For AgAlP₂Se₆, $E_g$ = 2.42 eV.

Sr₃AlSb₃ exhibits a band gap of approximately 0.7 eV.